Reported measurements

In the laboratory, KAlSi3O8 (sanidine) shows a unit cell of a = 8.595 Å, b = 13.028 Å, c = 7.179 Å.